Laboratory data

Task: give the experimental result for Gd3Fe5O12 (Ia-3d, garnet, spontaneous moment extrapolated to 0 K, 0 K).
Answer: saturation moment per atom 0.76 μB

Q: What saturation moment per atom has been measured for (LiFe5O8)0.50(CdFe2O4)0.50 (spinel, 0 K)?
A: 0.671 μB.